compound, source, unit cell
"U2RuC2 (I4/mmm, filled MoSi2 type)", measured, c = 12.57 Å
"Fe (Im-3m, δ, bcc, 1809 K)", measured, a = 2.941 Å